With a band gap of 3.2 eV, Hg₃Se₂Cl₂ is a wide-gap material. The band gap in copper manganese tin selenide amounts to about 0.88 eV.